Reported measurements

NaFeAs (P4/nmm, anti-PbFCl type, filamentary superconductivity, low volume fraction) by measurement -> superconducting temperature 9 K